Values from experiment

Experiment gives TiO2 (P42/mnm, rutile, four equatorial bonds; axial bonds are longer, for Ti-O) a bond length of 1.95 Å.
Experiments find that Ge2Sb2Te5 (P-3m1, hexagonal, between adjacent Te layers, for Te-Te) has a bond length of 3.75 Å.
Experiments find that Li4GeO4 (low-temperature, average in GeO4 tetrahedra, for Ge-O) has a bond length of 1.77 Å.
Experiment gives MgSiO3 (perovskite, average, 8-coordinated Mg, for Mg-O) a bond length of 2.2 Å.
Experiments find that WO3 (Pc, α, monoclinic, W-O distance in a-b plane, for W-O, 133 K) has a bond length of 1.85 Å.
Experiment gives NaCl (NaCl type, for Na-Cl) a bond length of 2.81 Å.
Experiment gives ICl2SbCl6 (within ICl2 cation, longer of two bonds, for I-Cl) a bond length of 2.33 Å.
Experiment gives Co(NH3)6CdCl5 (for Co-N) a bond length of 1.96 Å.